Laboratory data

Measurements on VC yield a Young's modulus of 460 GPa.
By experiment, one obtains for Te a Young's modulus of 41 GPa.
By experiment, one obtains for Nb (Im-3m, polycrystal, bcc, recrystallized sheet, in vacuum, 477 K) a Young's modulus of 118.7 GPa.
Measurements on Au (293 K) yield a Young's modulus of 82 GPa.
By experiment, one obtains for Ag (at 273 or 293 K) a Young's modulus of 75 GPa.
Measurements on Cd (P63/mmc, hcp) yield a Young's modulus of 64 GPa.
By experiment, one obtains for Cu0.706Zn0.294 (70Cu-30Zn brass) a Young's modulus of 112 GPa.
By experiment, one obtains for NbC0.97 (ceramic, hot-pressed, extrapolated to zero porosity) a Young's modulus of 513 GPa.
Measurements on Ag (cold worked) yield a Young's modulus of 75.8 GPa.
Measurements on TiO2 (density 4200 kg/m3, read from graph) yield a Young's modulus of 273 GPa.
Measurements on Cd (polycrystal, hcp) yield a Young's modulus of 51 GPa.
By experiment, one obtains for SiC (α, whisker) a Young's modulus of 482.3 GPa.
By experiment, one obtains for Si (literature value, 573 K) a Young's modulus of 126 GPa.
Measurements on (ZrO2)0.89(Sc2O3)0.1(CeO2)0.01 (ceramic, 298 K) yield a Young's modulus of 205 GPa.
Measurements on Si3N4 (P31c, α, along 64.2° from c) yield a Young's modulus of 378 GPa.
By experiment, one obtains for Fe (α, along [111]) a Young's modulus of 257 GPa.